Values from experiment

formula	piezoelectric coefficient e15 (measured) [C/m²]
PbTiO3 (tetragonal)	3.9
K0.475Na0.475Li0.05Nb0.92Ta0.05Sb0.03O3 (ceramic, poled, with 0.4 wt% CeO2 and 0.4 wt% MnO2 added)	8.4
K0.47Na0.53NbO3 ([001]C-poled)	4.6
BaTiO3 (ceramic, poled ceramic)	12
Li2B4O7	0.47
LiNbO3	3.6